According to lab measurements, Gd5Si3 (P63/mcm, Mn5Si3 type) has a unit cell of a = 8.51 Å, c = 6.39 Å.

In the laboratory, Yb2GeSe4 (monoclinic) shows a unit cell of a = 6.644 Å, b = 8.39 Å, c = 6.84 Å.

In the laboratory, Mn(NH3)6Cl2 (Fm-3m, K2PtCl6 type (J1_1)) shows a unit cell of a = 10.22 Å.

In the laboratory, VAl3 (I4/mmm, TiAl3 type (DO22)) shows a unit cell of a = 3.77 Å.

In the laboratory, PrRhO3 (orthorhombic) shows a unit cell of a = 5.414 Å, b = 5.747 Å, c = 7.803 Å.

According to lab measurements, YFe10.2V1.8 (I4/mmm, ThMn12 type) has a unit cell of a = 8.488 Å, c = 4.77 Å.

According to lab measurements, VO2 (monoclinic VO2(M), below the 68 C transition) has a unit cell of a = 5.752 Å, b = 4.538 Å, c = 5.38 Å.

According to lab measurements, Nb5Si3 (I4/mcm, W5Si3 type) has a unit cell of a = 10.018 Å, c = 5.072 Å.

According to lab measurements, MgSiO3 (orthoenstatite) has a unit cell of a = 18.227 Å, b = 8.819 Å, c = 5.179 Å.

According to lab measurements, LuRu3B2 (P6/mmm, hexagonal CeCo3B2 type) has a unit cell of c = 3.016 Å.

According to lab measurements, IrGe1.5Se1.5 (skutterudite) has a unit cell of a = 8.559 Å.

According to lab measurements, OsCl4 (high-temperature form) has a unit cell of a = 7.929 Å, b = 8.326 Å, c = 3.56 Å.

According to lab measurements, KI has a unit cell of a = 7.07 Å.

According to lab measurements, Mg6Fe2(OH)16CO3(H2O)4 has a unit cell of a = 6.2 Å, c = 46.6 Å.

In the laboratory, NaAlSiO4 (high carnegieite, 1023 K) shows a unit cell of a = 7.325 Å.

In the laboratory, Ba14CaN6Na22 (P63/mmc, 293 K) shows a unit cell of a = 12.666 Å, c = 12.635 Å.

According to lab measurements, PbZnSiO4 (larsenite) has a unit cell of a = 8.244 Å, b = 18.963 Å, c = 5.06 Å.

In the laboratory, TiN (powder, cubic, combustion-synthesized powder) shows a unit cell of a = 4.24 Å.

According to lab measurements, Na2SO4 (thenardite) has a unit cell of a = 9.75 Å, b = 12.29 Å, c = 5.85 Å.

In the laboratory, Pd2Si (P-62m, Fe2P type (C22), Pd-rich limit) shows a unit cell of c = 3.432 Å.

In the laboratory, Ba2Ca2Cu3O8 (I4/mmm) shows a unit cell of a = 3.85 Å, c = 28.3 Å.

In the laboratory, Nb2O5 (hexagonal) shows a unit cell of a = 3.607 Å, c = 3.925 Å.

In the laboratory, NaCdSbS3 (monoclinic) shows a unit cell of a = 8.133 Å, b = 8.13 Å, c = 17.26 Å.

In the laboratory, Ca2Al4Si8O24(H2O)13 (chabazite, hexagonal axes) shows a unit cell of a = 13.78 Å, c = 15.06 Å.

According to lab measurements, Cu2S (γ, cubic, 738 K) has a unit cell of a = 5.725 Å.

According to lab measurements, MgI2(H2O)8 has a unit cell of a = 9.948 Å, b = 15.652 Å, c = 8.585 Å.

According to lab measurements, EuC6 (P63/mmc, first-stage intercalation compound, hexagonal) has a unit cell of c = 9.73 Å.

According to lab measurements, Cu2CoSnS4 (tetragonal) has a unit cell of a = 5.396 Å.

In the laboratory, CoGa3 (P42/mnm, tetragonal) shows a unit cell of a = 6.23 Å, c = 6.431 Å.

In the laboratory, BaBi0.3Pb0.7O3 (ceramic, perovskite, pseudo-monoclinic cell, pseudo-monoclinic perovskite subcell, a = c, 293 K) shows a unit cell of a = 4.289 Å, b = 4.272 Å, c = 4.289 Å.

According to lab measurements, RbCeS2 (R-3m, α-NaFeO2 type) has a unit cell of a = 4.246 Å, c = 22.8 Å.

According to lab measurements, Mn0.8Zn0.2V2O4 (Fd-3m, spinel) has a unit cell of a = 8.502 Å.